Reported measurements

composition	heat capacity (experimental) [J/(mol K)]
Na6Si2O7 (298 K)	306
Fe	25
Ca (mean over range, 273 to 293 K)	24
HgO (red, orthorhombic)	44
S (rhombic, mean over range, 290 to 318 K)	22
Cu0.58Ni0.42 (273 K)	26
Na2HPO4 (298 K)	135
Ir (298.15 K)	25
CaF2 (Fm-3m, fluorite, 298 K)	67
GaSb (298 K)	49
Ir (mean over the range, 273 to 373 K)	25
La	27
In (mean over 0-100 C, 273 to 373 K)	28
Ta2H (298 K)	91
P (black, 99.12% P, 298.15 K)	22
CaCO3 (R-3c, calcite, 273 to 373 K)	84
ZrB2 (P6/mmm, C32, 298 K)	48
CaCO3 (291 K)	80
CaSO4(H2O)2 (gypsum, mean over range, 289 to 319 K)	186
Al2O3 (sapphire, 300 K)	82
Cu (298 K)	24
Cu (mean over 0 to 100 C, 273 to 373 K)	24
LiBH4 (298.15 K)	77
Pb (99.73% Pb, 298 K)	27
CeB6 (298 K)	103
InN (298 K)	41
Sb2O5 (derived from measurements on two hydrated samples, 300 K)	118
Gd (P63/mmc, hcp, 298 K)	37
MnO (manganosite, 298 K)	45
TiH2 (298 K)	30
Al2O3 (300 K)	80
Zn3P2 (298 K)	117